The accepted value for the band gap of NiOOH is 1.75 eV.

Nickelous fluoride (NiF2) has a 9.0 eV band gap.